[experimental] Ca5(PO4)2SiO4 (at 589 nm, silicocarnotite, greatest principal value): refractive index = 1.64
[experimental] GaSb (F-43m, at 10000 nm, zincblende): refractive index = 3.84
[experimental] FeAsO4(H2O)2 (at 589 nm, scorodite, natural crystal, Tsumeb, Namibia, greatest principal value): refractive index = 1.816
[experimental] TlCl: refractive index = 2.4
[experimental] Al2O3 (sapphire, infrared transmission band): refractive index = 1.63
[experimental] MgCO3 (at 589 nm, trigonal, greatest principal value): refractive index = 1.7
[experimental] BiVO4 (at 589 nm, pucherite, least principal value): refractive index = 2.41
[experimental] NH4SCN (P21/c, at 589 nm, greatest principal value): refractive index = 1.696
[experimental] Mg3B7O13Cl (at 589 nm, boracite, orthorhombic, greatest principal value): refractive index = 1.673
[experimental] Mg(NO3)2(H2O)6 (at 589 nm, least principal value): refractive index = 1.34
[experimental] Mg7Si8O22(OH)2 (Pnma, at 589 nm, anthophyllite, middle principal value): refractive index = 1.602
[experimental] Fe3(PO4)2(H2O)8 (C2/m, at 589 nm, vivianite, least principal value): refractive index = 1.5816
[experimental] KAlSi3O8 (at 589 nm, microcline, middle principal value): refractive index = 1.524
[experimental] BaAl2Si2O8 (at 671 nm, paracelsian, greatest principal value): refractive index = 1.5843
[experimental] Al2O3 (R-3c, at 589 nm, corundum, ruby and sapphire, in the basal plane): refractive index = 1.77
[experimental] YVO4 (at 1064 nm, Nd-doped laser crystal, along c): refractive index = 2.168
[experimental] FeSO4OH (at 589 nm, greatest principal value): refractive index = 1.918
[experimental] Al2O3 (at 589 nm, corundum, ruby, in the basal plane): refractive index = 1.77
[experimental] Ni (at 546 nm, 49.75° angle of incidence, magneto-optic measurement, 298 K): refractive index = 1.6
[experimental] Na3Mn(PO4)(CO3) (at 589 nm, sidorenkite, natural sample, about 0.89 Mn per formula, middle principal value): refractive index = 1.563
[experimental] BaCdCl4(H2O)4 (at 589 nm, least principal value): refractive index = 1.61
[experimental] SiO2 (amorphous, at 334.15 nm, 1101 K): refractive index = 1.4913
[experimental] CaHAsO4 (at 589 nm, weilite, greatest principal value): refractive index = 1.688
[experimental] HIO3 (at 589 nm): refractive index = 1.95